Reported measurements

When NbS2Cl2 (NbS2Cl2 type, monoclinic, F2/m setting, Z = 8) is measured, the unit cell is c = 6.3 Å.
When V3Co0.5Rh0.5 (Pm-3n, Cr3Si type) is measured, the unit cell is a = 4.74 Å.
Researchers measured Hg3Tl4As8Sb2S20 (vrbaite) and found that its unit cell is a = 13.35 Å.
When Hg3In2Te6 (tetragonal) is measured, the unit cell is a = 10.24 Å, c = 29.5 Å.
Researchers measured HgBa2CaCu2O6 (Hg-1212, tetragonal) and found that its unit cell is c = 12.7 Å.
When Ta (Im-3m, bcc, 298 K) is measured, the unit cell is a = 3.3 Å.
Researchers measured K2Fe(SO4)2(H2O)4 (mereiterite) and found that its unit cell is a = 11.84 Å, b = 9.55 Å, c = 9.94 Å.
When CrO3 (orthorhombic) is measured, the unit cell is a = 4.79 Å, b = 8.56 Å, c = 5.74 Å.
Researchers measured PrAl3(BO3)4 (R32, huntite) and found that its unit cell is a = 9.36 Å, c = 7.31 Å.
Researchers measured Al65Cu20Fe15 (Pm-3m, film, CsCl structure, sputtered, annealed at 450 C, metastable, disordered site occupation) and found that its unit cell is a = 2.94 Å.
When MnB2 (P6/mmm, C32) is measured, the unit cell is a = 3.01 Å.
When (NH4)2Ni(SO4)2(H2O)6 (nickel-boussingaultite) is measured, the unit cell is a = 9.24 Å, b = 12.54 Å, c = 6.24 Å.
Researchers measured CrSb (P63/mmc, NiAs type, 298 K) and found that its unit cell is a = 4.13 Å, c = 5.45 Å.
When NaCa2Mg5AlSi7O22F2 (fluor-edenite, 298 K) is measured, the unit cell is a = 9.85 Å, b = 18 Å, c = 5.28 Å.
Researchers measured Rh2Si and found that its unit cell is a = 5.41 Å, b = 3.93 Å, c = 7.38 Å.
Researchers measured NiP2 (NiP2 type, monoclinic) and found that its unit cell is c = 6.07 Å.
Researchers measured Pd2MnSb0.9Sn0.1 and found that its unit cell is a = 6.42 Å.
Researchers measured Ce2C3 (body-centred cubic) and found that its unit cell is a = 8.45 Å.
When CuCrS2 (approximate) is measured, the unit cell is a = 3.48 Å, c = 18.7 Å.
Researchers measured LaAlO3 (hexagonal) and found that its unit cell is a = 5.36 Å.
Researchers measured K2Ca(UO2)7(PO4)4(OH)6(H2O)6 (yingjiangite) and found that its unit cell is a = 15.71 Å, b = 17.42 Å, c = 13.69 Å.
When Al4SiC4 (hexagonal) is measured, the unit cell is a = 3.28 Å, c = 21.7 Å.
When WSi2 (I4/mmm, C11b, as cast) is measured, the unit cell is a = 3.21 Å, c = 7.83 Å.
Researchers measured PbSr2Ca2Cu3O9 (pseudotetragonal) and found that its unit cell is a = 3.83 Å, c = 15.29 Å.